Measured properties

Measurements on La1.85Sr0.15Cu0.925Ni0.075O4 (tetragonal, fit 15-300 K with temperature-independent term) yield a Curie-Weiss temperature of -1 K.

Measurements on CdCr2Se4 (Fd-3m, spinel) yield a Curie-Weiss temperature of 204 K.

Measurements on Cu0.9927Mn0.0073 (annealed, quenched-melt ingot) yield a Curie-Weiss temperature of 1.3 K.

By experiment, one obtains for CsMn0.65Ni0.35F3 a Curie-Weiss temperature of -50 K.

Measurements on MnSe0.6Te0.4 (Fm-3m, NaCl type) yield a Curie-Weiss temperature of -275 K.

Measurements on UAuCu4 (F-43m, polycrystal, AuBe5 type, fit above 150 K) yield a Curie-Weiss temperature of -161 K.

Measurements on MnS (P63mc, γ, B4) yield a Curie-Weiss temperature of -932 K.

Measurements on UAl2 (Fd-3m, cubic Laves phase (MgCu2 type)) yield a Curie-Weiss temperature of -250 K.

By experiment, one obtains for ErBa2Cu3O6.5 (superconducting, Tc 72 K, oxygen content approximate, fit above 100 K) a Curie-Weiss temperature of -13 K.

Measurements on NiTiO3 yield a Curie-Weiss temperature of -11 K.

Measurements on Eu (fit 140-300 K) yield a Curie-Weiss temperature of 108 K.

Measurements on PrRu4Sb12 (filled skutterudite, Curie-Weiss fit above 50 K) yield a Curie-Weiss temperature of -11 K.

Measurements on ReF5 (from fit over 105-295 K) yield a Curie-Weiss temperature of -580 K.

By experiment, one obtains for Ho (along c) a Curie-Weiss temperature of 73 K.

Measurements on EuNbO3 (perovskite) yield a Curie-Weiss temperature of 3.9 K.

Measurements on Na2IrO3 (C2/m) yield a Curie-Weiss temperature of -125 K.

By experiment, one obtains for MnBr2(H2O)4 (along b) a Curie-Weiss temperature of -2.5 K.

Measurements on U3Si5 (P6/mmm, AlB2 type) yield a Curie-Weiss temperature of -320 K.

Measurements on ErFe6Ge6 yield a Curie-Weiss temperature of 105 K.

By experiment, one obtains for Mn3.4Ge (P63/mmc, hexagonal Ni3Sn (D0_19) type, quenched from above about 900 K) a Curie-Weiss temperature of 210 K.

Measurements on NdMn2Si2 yield a Curie-Weiss temperature of 290 K.

By experiment, one obtains for K2Cu(SO4)2(H2O)6 (Curie-Weiss fit below 1 K) a Curie-Weiss temperature of 0.034 K.

Measurements on Mn0.49Ga0.51 (273 to 698 K) yield a Curie-Weiss temperature of -332 K.

Measurements on Mn2W(CN)8(H2O)8 (Curie-Weiss fit, 1 kOe field) yield a Curie-Weiss temperature of -5.1 K.